- Cs: heat of fusion (experimental) 2.1 kJ/mol